Experimental results

P2S6 | experimental | melting point 314 °C
BeO (approximate) | experimental | melting point 2570 °C
BiCl3 | experimental | melting point 233 °C
CsBrCl2 | experimental | melting point 205 °C
Ag0.942Pt0.058 (10 wt% Pt) | experimental | melting point 968 °C
BeO (β, congruent) | experimental | melting point 2550 °C
CrO3 (begins to decompose on melting) | experimental | melting point 198 °C
LaI3 (PuBr3 type) | experimental | melting point 779 °C
Nd2Mn3(NO3)12(H2O)24 | experimental | melting point 77 °C
Al2O3 (rounded to nearest 100 °C) | experimental | melting point 2100 °C
KNO3 (trigonal) | experimental | melting point 334 °C
Fe2As | experimental | melting point 919 °C
N2H4 (solid) | experimental | melting point 2 °C
Bi4B2O9 (congruent) | experimental | melting point 675 °C
HfBr4 (cubic) | experimental | melting point 425 °C
Na20V14O45 | experimental | melting point 573 °C
Al2O3 (sapphire) | experimental | melting point 2030 °C
Pt0.852Co0.148 (liquidus) | experimental | melting point 1765 °C
Na3Li3Al2F12 (Ia-3d, cryolithionite) | experimental | melting point 710 °C
PrGaO3 | experimental | melting point 1680 °C
KAlSi3O8 (orthoclase, incongruent, to leucite and liquid) | experimental | melting point 1170 °C
ZnCl2(H2O)2.5 | experimental | melting point 12.5 °C
Mn (δ) | experimental | melting point 1245 °C
Kr (solid, triple point at 73.2 kPa) | experimental | melting point -157.38 °C